Values from experiment

MnTe (hexagonal, 298 K) by measurement -> standard entropy 94 J/(mol K)
HgCl2 (orthorhombic, 298 K) by measurement -> standard entropy 144 J/(mol K)
MgO (finely crystalline, 298 K) by measurement -> standard entropy 28 J/(mol K)
CaSO4 (beta soluble) by measurement -> standard entropy 108 J/(mol K)